Measured properties

formula	extinction coefficient (lab-measured)
As2Se3 (at 591 nm, along a)	0.13
CdSe (at 488 nm, in the basal plane)	0.57
GaP (at 193.7 nm)	1.8
Au (at 750 nm)	4.4
Ag (at 61.99 nm, 298 K)	0.71
GaP (at 77800 nm)	0.0038
Cu (at 1240 nm)	8.5
Na (film, at 578 nm, vacuum deposited)	2.6
Ge (at 71430 nm)	0.001
Ti (at 633 nm)	3.7
Al0.7Ga0.3As (at 206.6 nm, pseudo-optical function, no surface overlayer correction)	2.4
HfO2 (film, at 500 nm, ion-beam sputtered, annealed 400 C in air, includes scattering loss from surface crystallisation)	0.00022
GaAs (at 206.6 nm, chemically polished)	2.5
AlF3 (amorphous, film, at 193 nm)	0.001
NH4NO3 (at 3333 nm, solid)	0.08
MoSi2 (I4/mmm, at 619.9 nm, C11b, in the basal plane)	2